Laboratory data

Experiments find that GdAlO3 (perovskite, approximate value) has a Néel temperature of 3.8 K.